Researchers measured Co (P63/mmc, hcp, calorimetric, 298 K) and found that its Debye temperature is 386 K. Researchers measured Fe0.9977W0.0023 (minor C, Si, Mn, 0.27% Ni impurities, elastic, 298 K) and found that its Debye temperature is 486 K. When NaCl (from elastic constants extrapolated to 0 K, elastic, 0 K) is measured, the Debye temperature is 321 K. When Li (from Cv at this temperature, calorimetric, 300 K) is measured, the Debye temperature is 430 K. Researchers measured Pb (fitted where Cv is about half the Dulong-Petit value, calorimetric) and found that its Debye temperature is 88 K. Researchers measured C (graphite, from measurements near half the Debye temperature) and found that its Debye temperature is 760 K. When Be (average value) is measured, the Debye temperature is 980 K. When Ag (from elastic constants extrapolated to 0 K, elastic, 0 K) is measured, the Debye temperature is 226.5 K. When Bi0.9Sb0.1 is measured, the Debye temperature is 128.5 K. Researchers measured Hg (solid, fit of Debye model to heat capacity, calorimetric) and found that its Debye temperature is 97 K. Researchers measured MgF2 and found that its Debye temperature is 535 K. When CoSb3 (Im-3, skutterudite, 99.5% dense, elastic, 298 K) is measured, the Debye temperature is 307 K. Researchers measured PbS (neutral-atom scattering factors, diffraction) and found that its Debye temperature is 145 K. When Sc (P63/mmc, hcp (α), value at 0 K) is measured, the Debye temperature is 346.7 K. Researchers measured Ta (from specific heat between half and 1.5 times theta, calorimetric) and found that its Debye temperature is 245 K. When Ag (from heat capacity at T near the Debye temperature, calorimetric) is measured, the Debye temperature is 220 K. Researchers measured Eu (calorimetric) and found that its Debye temperature is 118 K. When Fe2SiO4 (α, elastic, 298 K) is measured, the Debye temperature is 512 K. When Eu8Ga16Ge30 (type-I clathrate, diffraction) is measured, the Debye temperature is 245 K. Researchers measured Cr and found that its Debye temperature is 590 K. Researchers measured Sn (I41/amd, white tin) and found that its Debye temperature is 195 K. Researchers measured Li (low-temperature value) and found that its Debye temperature is 344 K. When Hg (rhombohedral) is measured, the Debye temperature is 69 K. When NbO2 (tetragonal, Hill average of measured single-crystal constants, elastic, 296 K) is measured, the Debye temperature is 594.8 K. When CuInS2 (T -> 0 K) is measured, the Debye temperature is 273 K. When AlSb (F-43m, zincblende, referred to 0 K, elastic, 0 K) is measured, the Debye temperature is 295.4 K. Researchers measured HfC (Fm-3m, NaCl type, calorimetric) and found that its Debye temperature is 549 K. Researchers measured Ba8Cu5Si41 (clathrate type-I, diffraction) and found that its Debye temperature is 456 K. Researchers measured Si and found that its Debye temperature is 660 K. When Cu (fcc, at T near the Debye temperature, diffraction) is measured, the Debye temperature is 315 K. Researchers measured Cl2 (solid, calorimetric, 0 to 15 K) and found that its Debye temperature is 115 K. Researchers measured Tm (elastic, 0 K) and found that its Debye temperature is 200 K.